{"formula": "LiTaO3 (trigonal, Hill average of single-crystal elastic constants, 298 K)", "source": "measured", "Poisson's ratio": 0.207}
{"formula": "W (quasi-isotropic, 298 K)", "source": "measured", "Poisson's ratio": 0.2799}
{"formula": "Si3N4 (amorphous, film, low-pressure CVD film)", "source": "measured", "Poisson's ratio": 0.27}
{"formula": "Al (isotropic solid, 298 K)", "source": "measured", "Poisson's ratio": 0.33}
{"formula": "TaC (Fm-3m, rock salt)", "source": "measured", "Poisson's ratio": 0.172}
{"formula": "Au (298 K)", "source": "measured", "Poisson's ratio": 0.4}
{"formula": "Ag (polycrystal, annealed)", "source": "measured", "Poisson's ratio": 0.37}
{"formula": "B2O3 (amorphous)", "source": "measured", "Poisson's ratio": 0.283}
{"formula": "NaCl (isotropic-solid value)", "source": "measured", "Poisson's ratio": 0.248}
{"formula": "MnO (Fm-3m, rock salt, Hill average from single-crystal constants, 303 K)", "source": "measured", "Poisson's ratio": 0.31}
{"formula": "CaF2 (fluorite, isotropic polycrystalline average)", "source": "measured", "Poisson's ratio": 0.29}
{"formula": "Ni (polycrystal, commercially pure, Nickel 200, 298 K)", "source": "measured", "Poisson's ratio": 0.31}